Values from experiment

| composition | band gap [eV], measured |
|---|---|
| CaTiO3 | 3.6 |
| Mg0.5Zn0.5O (film, cubic) | 5.0 |
| SiC (F-43m, 3C, zincblende, 298 K) | 2.4 |
| TiO2 (P42/mnm, rutile) | 3.03 |
| ZnS (F-43m, zinc blende, direct, at liquid nitrogen or helium temperature, reflectivity) | 3.94 |
| SrTiO3 (rounded value quoted jointly for TiO2 and SrTiO3) | 3.0 |
| K2Hg6S7 | 1.51 |
| AgAlO2 | 3.2 |
| ZnS (298 K) | 3.54 |
| CsInSe2 | 2.81 |
| BN (F-43m, cubic) | 6.0 |
| InN (P63mc, wurtzite, 300 K) | 0.67 |
| ZnS (hexagonal) | 3.78 |
| ZnS (F-43m, zincblende, direct, low temperature, transmission and reflectivity) | 3.84 |
| CsCuTeS3 (cubic) | 2.15 |
| SrHgSnS4 (orthorhombic) | 2.72 |
| Ba5Ta4O15 (undoped) | 4.06 |
| CsI (Pm-3m, CsCl structure) | 6.1 |
| MoTe2 (9 nm thick flake, from sum of Schottky barriers, FET transfer characteristics) | 0.82 |
| K2MnGe2Se6 (tetragonal) | 2.0 |
| PbS (bulk) | 0.41 |
| CuAlS2 (I-42d, chalcopyrite, approximate) | 3.5 |
| ZnS (cubic, direct, 295 K) | 3.78 |
| PbI2 | 2.3 |